Values from experiment

Experiments find that GaN (P63mc, α, wurtzite, from (C11-C12)/2, 300 K) has an elastic constant C66 of 116 GPa.